Reported measurements

composition	band gap (measured) [eV]
Si (bulk, approximate)	1.1
GaN	3.4
BAs (approximate value)	1.8
AlAs (F-43m, zincblende, indirect, 77 K)	2.2
SiC (R3m, 15R, 0 K)	3.0
ZnTe (F-43m, sphalerite, at Γ)	2.2
GaAs0.88Sb0.12 (300 K)	1.1
Fe2O3 (crystalline counterpart of passive film)	1.9
ZnS (film, electrodeposited (ECALE), slightly sulphur-rich, Zn:S 1:1.2)	3.6
Se	1.8
GaN (P63mc, wurtzite, direct, 120 K)	3.5
CdSe (P63mc, wurtzite, direct, 80 K)	1.8
CdSb	0.5
In0.35Ga0.65Sb	0.5
AgGaSe2 (approximate)	1.8
ZnS (P63mc, wurtzite, direct, 300 K)	3.8
SiC (F-43m, 3C, excitonic gap, Eg minus exciton binding energy, 2 K)	2.4
ZnSnO3 (1e+20 carriers per cm³)	3.5
AlAs (indirect, Γ to X, 300 K)	2.1
CuSCN	3.6
In0.52Al0.48As (film, low-temperature MBE-grown)	1.4
CrOCl (Pmmn, bulk)	2.8
GaP	2.2
GaAs (F-43m, zincblende, direct, 298 K)	1.4